Ag3AuTe2 (I4132, at 640 nm, petzite) by measurement -> reflectance 37.1 %
Rh (at 550 nm) by measurement -> reflectance 78 %
Cu9Fe8S16 (I-43m, at 400 nm, talnakhite) by measurement -> reflectance 13 %
Te (P3121, at 460 nm, trigonal, in the basal plane) by measurement -> reflectance 59.4 %
Sb2S3 (at 650 nm, stibnite, cleavage surface) by measurement -> reflectance 41 %
NiAs2 (Pnnm, at 580 nm, rammelsbergite, R2, polished section) by measurement -> reflectance 57.8 %
Al (at 516.6 nm) by measurement -> reflectance 92.28 %
AgPb4Sb4S10 (at 640 nm, zoubekite, R1, anisotropic section) by measurement -> reflectance 35.6 %
Fe (at 8270 nm) by measurement -> reflectance 95.6 %
Pb2.22Cu0.19Sb1.17Bi0.62S5 (Pnma, at 580 nm, jaskolskiite, R1, lower of two polarisations) by measurement -> reflectance 36.1 %
FeTiO3 (R-3, at 600 nm, ilmenite, mean over natural grains, unpolarised, in air) by measurement -> reflectance 18.3 %
Ag (film, at 1100 nm, evaporated on quartz, 293 K) by measurement -> reflectance 97.5 %
Cr (at 600 nm, polished, near-normal incidence) by measurement -> reflectance 55.5 %
Hf (at 400 nm, polished, rms roughness 0.19 um, 298 K) by measurement -> reflectance 37.1 %
Au (at 1400 nm) by measurement -> reflectance 97 %
Au2Bi (Fd-3m, at 640 nm, maldonite) by measurement -> reflectance 57.5 %
PdBi (at 480 nm, sobolevskite, R2, higher reflectance of anisotropic grain) by measurement -> reflectance 52.2 %
MnOOH (manganite (γ), in air, lower value of bireflectance) by measurement -> reflectance 14.8 %
Pd (at 10000 nm, polished, near-normal incidence) by measurement -> reflectance 96.5 %
Ag3AuSe2 (I4132, at 540 nm, fischesserite) by measurement -> reflectance 29.7 %
InSb (at 371.2 nm) by measurement -> reflectance 45 %
Hg2Cl2 (at 83000 nm, residual-ray band) by measurement -> reflectance 35 %
Ag (film, at 650 nm, freshly evaporated mirror coating, normal incidence) by measurement -> reflectance 98.8 %
Ni (at 300 nm, polished, 293 K) by measurement -> reflectance 44 %
CoAs3 (Im-3, at 400 nm, skutterudite, natural mineral, polished section) by measurement -> reflectance 59.1 %
Ti (at 589 nm, largest of several measurements, 300 K) by measurement -> reflectance 49 %
S (at 9000 nm, polished surface) by measurement -> reflectance 10 %
Al (film, at 600 nm, freshly evaporated opaque coating) by measurement -> reflectance 89 %
Ag1.18Cu0.82S (at 640 nm, mckinstryite, R1, polished section) by measurement -> reflectance 23 %
SnS (Pnma, at 580 nm, herzenbergite, R2, higher of two polarisations) by measurement -> reflectance 47.6 %
Zn (at 3060 nm, cast) by measurement -> reflectance 95.5 %
Au (at 12000 nm, polished surface) by measurement -> reflectance 98 %